What is the energy gap of Al2O3 (sapphire)? It is about 9.0 eV.

MnAl3 is a metal, with no energy gap.

CeAl3 is a metallic conductor, and has no energy gap.

LaNiAl is a metallic conductor, and has no energy gap.

The energy gap in Gd3Al5O12 amounts to 5.87 eV.

LiCaAlF6 exhibits an energy gap of around 12.65 eV.